formula, source, unit cell
"La9.33(SiO4)6O2 (P63/m, powder, apatite)", experimental, "a = 9.71 Å, c = 7.19 Å"
"KHCO3 (monoclinic, P21/a setting)", experimental, a = 15.04 Å
(NH4)4UF8, experimental, "a = 13.13 Å, b = 6.69 Å, c = 13.72 Å"
Pr1.5Tb0.5PbSi2S8 (trigonal), experimental, "a = 8.93 Å, c = 26.48 Å"